Reported measurements

Task: give the experimental result for Ag (for Au, 991 to 1198 K).
Answer: activation energy of diffusion 199 kJ/mol